Measurements on U (mean over 0 to 100 C, 273 to 373 K) yield a heat capacity of 29 J/(mol K).
By experiment, one obtains for SiC (α (hexagonal), 298 K) a heat capacity of 27 J/(mol K).
Measurements on NaF yield a heat capacity of 47 J/(mol K).
Measurements on V (293 K) yield a heat capacity of 26 J/(mol K).